| formula | density [g/cm³], lab-measured |
|---|---|
| NH4BF4 (orthorhombic, 288 K) | 1.871 |
| Ni0.936Ti0.064 (polycrystal, 293 K) | 8.7 |
| CaCO3 (Pnma, aragonite, given as specific gravity) | 2.947 |
| PbAl3(AsO4)(SO4)(OH)6 (R-3m, hidalgoite, X-ray density) | 4.24 |